- SiC (α): Poisson's ratio (experimental) 0.22